{"formula": "Al2O3 (ceramic, substrate ceramic)", "source": "lab-measured", "thermal conductivity [W/(m K)]": 18}
{"formula": "MgO (cubic, 300 K)", "source": "lab-measured", "thermal conductivity [W/(m K)]": 59}
{"formula": "Cd (pure, redistilled, cast, 291 K)", "source": "lab-measured", "thermal conductivity [W/(m K)]": 90.9}
{"formula": "Al (commercially pure metal, 293 K)", "source": "lab-measured", "thermal conductivity [W/(m K)]": 238}
{"formula": "SiC (ceramic, dense, fine-grained, typical value, 1773 K)", "source": "lab-measured", "thermal conductivity [W/(m K)]": 40}
{"formula": "ZrO2 (1573 K)", "source": "lab-measured", "thermal conductivity [W/(m K)]": 2.1}
{"formula": "Cu (673 K)", "source": "lab-measured", "thermal conductivity [W/(m K)]": 363}
{"formula": "BeO (refractory material, 1473.2 K)", "source": "lab-measured", "thermal conductivity [W/(m K)]": 22}
{"formula": "Ni (smoothed by polynomial fit, 800 K)", "source": "lab-measured", "thermal conductivity [W/(m K)]": 67.271}
{"formula": "TiO2 (n-type, conducting thermoelectric material, 1000 K)", "source": "lab-measured", "thermal conductivity [W/(m K)]": 3.4}
{"formula": "Al2O3 (ceramic, 96% purity, 298 K)", "source": "lab-measured", "thermal conductivity [W/(m K)]": 20}
{"formula": "CsBr (368 K)", "source": "lab-measured", "thermal conductivity [W/(m K)]": 0.789}
{"formula": "Pb (99%+ purity, 293 K)", "source": "lab-measured", "thermal conductivity [W/(m K)]": 34.7}
{"formula": "Pt (373 K)", "source": "lab-measured", "thermal conductivity [W/(m K)]": 72}
{"formula": "HfN (cubic)", "source": "lab-measured", "thermal conductivity [W/(m K)]": 17}
{"formula": "Pu (polycrystal, 600 K)", "source": "lab-measured", "thermal conductivity [W/(m K)]": 11}